Measured properties

By experiment, one obtains for KICl2 (for I-Cl) a bond length of 2.55 Å.